Reported measurements

Measurements on NpSb (approximate, for Np) yield an effective paramagnetic moment of 2.3 μB.

Measurements on V(NH3)6Cl2 (moment at single temperature, for V, 300 K) yield an effective paramagnetic moment of 3.9 μB.

Measurements on Xe2MnF16 (for Mn, 4 to 294 K) yield an effective paramagnetic moment of 3.89 μB.

Measurements on Fe (Im-3m, bcc, from Curie-Weiss law, paramagnetic state, for Fe) yield an effective paramagnetic moment of 3.13 μB.

Measurements on MnCl2 (for Mn) yield an effective paramagnetic moment of 5.75 μB.

Measurements on FePt3 (Pm-3m, Cu3Au type, from uniform susceptibility at Q = 0, for Fe) yield an effective paramagnetic moment of 5.7 μB.

Measurements on Ti8O15 (average per Ti atom, above the transition up to 500 K, temperature-independent term subtracted, for Ti) yield an effective paramagnetic moment of 0.494 μB.

Measurements on PrB6 (for Pr) yield an effective paramagnetic moment of 3.6 μB.

Measurements on FeCl3 (BiI3 type, for Fe, 295 K) yield an effective paramagnetic moment of 5.73 μB.

By experiment, one obtains for K3Mn(CN)6 (low spin, for Mn, 300 K) an effective paramagnetic moment of 3.2 μB.

By experiment, one obtains for CuSO4(H2O)5 (for Cu) an effective paramagnetic moment of 1.95 μB.

By experiment, one obtains for NpOs2 (Laves phase, for Np) an effective paramagnetic moment of 3.3 μB.

By experiment, one obtains for VCl3 (for V, 298 K) an effective paramagnetic moment of 2.78 μB.

By experiment, one obtains for TmNiAl (P-62m, powder, Fe2P type, for Tm) an effective paramagnetic moment of 7.8 μB.

Measurements on KMnF3 (for Mn) yield an effective paramagnetic moment of 5.94 μB.

By experiment, one obtains for Fe0.322Pt0.678 (per Fe atom, includes Pt contribution, superparamagnetic clusters, for Fe) an effective paramagnetic moment of 8 μB.

Measurements on UPSe (P4/nmm, PbFCl type, for U) yield an effective paramagnetic moment of 3.3 μB.

Measurements on TmCu2Si2 (I4/mmm, ThCr2Si2 type, for Tm, 150 to 300 K) yield an effective paramagnetic moment of 7.14 μB.

By experiment, one obtains for NiBr2 (Curie-Weiss fit above 60 K, for Ni) an effective paramagnetic moment of 3 μB.

By experiment, one obtains for MnCO3 (R-3c, rhodochrosite, for Mn) an effective paramagnetic moment of 5.56 μB.

Measurements on NiS2 (for Ni, 4 to 440 K) yield an effective paramagnetic moment of 3.15 μB.

By experiment, one obtains for Pd0.99Fe0.01 (giant moment per Fe atom, includes induced Pd moments, for Fe) an effective paramagnetic moment of 12 μB.

Measurements on Cs2CrOCl5 (Fm-3m, K2PtCl6 type, for Cr) yield an effective paramagnetic moment of 1.8 μB.

Measurements on TiOCl (FeOCl type, from susceptibility at 298 K, not Curie-Weiss fit, for Ti, 298 K) yield an effective paramagnetic moment of 0.98 μB.

By experiment, one obtains for LaCoO3 (for Co) an effective paramagnetic moment of 4.01 μB.

By experiment, one obtains for PrCu2In (Fm-3m, L2_1 (Heusler), for Pr) an effective paramagnetic moment of 3.53 μB.

Measurements on NdCo2Ge2 (I4/mmm, for Nd) yield an effective paramagnetic moment of 4.09 μB.

By experiment, one obtains for K2Mn(SO4)2(H2O)6 (for Mn, 300 K) an effective paramagnetic moment of 5.92 μB.

Measurements on ReF5 (from susceptibility at T, no Weiss correction, for Re, 231 K) yield an effective paramagnetic moment of 1.3 μB.

By experiment, one obtains for Cs2MoBr6 (for Mo, 298 K) an effective paramagnetic moment of 2.08 μB.

By experiment, one obtains for GdRhSi (Pnma, TiNiSi type, for Gd) an effective paramagnetic moment of 7.55 μB.

Measurements on DyS (apparent moment at ordinary temperatures, for Dy) yield an effective paramagnetic moment of 10.4 μB.